La(Fe0.8Al0.2)13 (amorphous, film, 290 K) | lab-measured | spin-wave stiffness 63 meV Å²
(Fe0.80Mn0.20)75P16B6Al3 (amorphous) | lab-measured | spin-wave stiffness 47 meV Å²
Fe80B20 (amorphous) | lab-measured | spin-wave stiffness 91 meV Å²
Co | lab-measured | spin-wave stiffness 490 meV Å²